AuSb2 (Pa-3, at 400 nm, aurostibite) | experimental | reflectance 66 %